Measured properties

Measurements on NaBF4 (ferruccite, Ccmm setting) yield a unit cell of a = 6.25 Å, b = 6.82 Å, c = 6.77 Å.
Measurements on Mo5Ru3 (σ) yield a unit cell of a = 9.557 Å, c = 4.935 Å.
Measurements on Mg2P2O7 (β) yield a unit cell of a = 6.494 Å, b = 8.28 Å, c = 4.522 Å.
By experiment, one obtains for Ca2Al1.5Mn1.5(SiO4)3OH (piemontite, monoclinic) a unit cell of a = 8.95 Å, b = 5.7 Å.
Measurements on Cu2FeSnS4 (cubic) yield a unit cell of a = 10.838 Å.
By experiment, one obtains for Li2CoSiO4 (Pbn2_1) a unit cell of a = 6.26 Å, b = 10.689 Å, c = 4.929 Å.
By experiment, one obtains for MnCrO3 (triclinic distorted ilmenite, 298 K) a unit cell of a = 5.113 Å, b = 5.385 Å, c = 4.991 Å.
By experiment, one obtains for Ca2Be(OH)2Al2Si4O13(H2O)2.5 (I4/mcm, roggianite) a unit cell of a = 18.37 Å, c = 9.187 Å.
By experiment, one obtains for CaCO3 (R-3c, calcite) a unit cell of a = 4.98 Å, c = 17.02 Å.
Measurements on Ni0.702Fe0.198Rh0.1 (Fm-3m, polycrystal, fcc) yield a unit cell of a = 3.582 Å.
Measurements on S (γ (monoclinic S8)) yield a unit cell of b = 13.05 Å, c = 8.23 Å.
By experiment, one obtains for LaFe7Al6 (Fm-3c, NaZn13 type) a unit cell of a = 11.83 Å.
By experiment, one obtains for SeBr4 (P31c, trigonal) a unit cell of a = 10.2 Å, c = 30.351 Å.
Measurements on Be (P63/mmc, hcp, along a) yield a unit cell of a = 2.285 Å.
By experiment, one obtains for NaIn (NaTl type) a unit cell of a = 7.312 Å.
By experiment, one obtains for Yb (P63/mmc, α, hcp (Mg type), phase stable below -3 C) a unit cell of a = 3.88 Å, c = 6.386 Å.